Table 1. Band gap of some solids
Material	E_g (eV)
PbSnS3	1.05
NiPS3	1.6
CsTaGeS5	1.99
CaLa2S4	2.7